Measured properties

According to lab measurements, SiC (P63mc, 6H, approximate value) has an exciton binding energy of 60 meV.

According to lab measurements, ZnO (P63mc, zincite, C valence band, 4.2 K) has an exciton binding energy of 61 meV.